When La0.968Mn0.968O3 (for Mn) is measured, the effective paramagnetic moment is 6 μB.
When PrNi (for Pr) is measured, the effective paramagnetic moment is 3.9 μB.
Researchers measured CeAl3 (from high-temperature susceptibility, for Ce) and found that its effective paramagnetic moment is 2.56 μB.
When RbFeCl3 (fit above 85 K, for Fe, in the basal plane) is measured, the effective paramagnetic moment is 5.8 μB.